Measured properties

composition & method & static permittivity \\
\hline
CuInSe2 (I-42d, chalcopyrite, along c) & experiment & 15.2 \\